compound	static permittivity (lab-measured)
LiNbO3 (unclamped, along c)	32
Pb0.988(Ti0.48Zr0.52)0.976Nb0.024O3 (ceramic, poled, perpendicular to poling axis, constant strain)	916
Ca4.36Zn0.64Nb2TiO12 (ceramic, at microwave frequencies)	43
CdS (component for shear acoustic mode, 300 K)	9